| formula | elastic constant C44 [GPa], lab-measured |
|---|---|
| C (Fd-3m, diamond) | 550 |
| Tl (hexagonal, adiabatic, 298 K) | 7.3 |
| (ZrO2)0.8891(Y2O3)0.1109 (cubic, 673 K) | 54.1 |
| ThRu2Si2 (80 K) | 107 |
| SiO2 (α-quartz) | 58.26 |
| Ni (magnetically saturated) | 124 |
| RbF | 9.65 |
| C (Fd-3m, diamond, natural isotopic composition (13C fraction 0.01105)) | 576.6 |